Laboratory data

composition & method & diffusion prefactor D0 [cm²/s] \\
\hline
Ta (for N) & experiment & 0.0056 \\
Ti (chemical diffusion, limit of 100% Ti, for Nb, 1273 to 1863 K) & experiment & 0.0038 \\
Ti (β, chemical diffusion, 0-10 at% Zr, for Zr, 1173 to 1573 K) & experiment & 0.018 \\
UO2.004 (for O, 723 to 873 K) & experiment & 7e-06 \\
UO2 (for U, 1893 to 2283 K) & experiment & 6.8e-05 \\
Zr (polycrystal, β, high-temperature term of two-exponential fit, for Mo, 1173 to 1908 K) & experiment & 2.63 \\
C (for C, 2273 to 2473 K) & experiment & 5 \\
Ag (for Ag, 893 to 1073 K) & experiment & 1 \\
SiO2 (amorphous, film, thermal oxide, Cu ion drift under 1 MV/cm field, for Cu, 423 to 573 K) & experiment & 2.5e-08 \\
Pb (alloy initially 2 at% Sn, for Sn, 518 to 558 K) & experiment & 4 \\
Au0.49Zn0.51 (β', ordered, for Zn, 701 to 923 K) & experiment & 0.047 \\
Pd0.36Au0.42Ag0.22 (partial (direct) coefficient in ternary alloy, Ag as dependent component, for Pd, 898 to 1393 K) & experiment & 0.00177 \\
Nb (for N) & experiment & 0.01 \\
PbI2 (for Pb, 387 to 438 K) & experiment & 4 \\
Zn (dilute, for Cd, along c, 497 to 689 K) & experiment & 0.11 \\
Zr (β, for Co, 1193 to 1873 K) & experiment & 0.0033 \\